What is the band gap of NbC0.5? It has none, as it is a metal. Another example is bismuth calcium niobate (CaBi2Nb2O9), with a band gap of approximately 3.46 eV.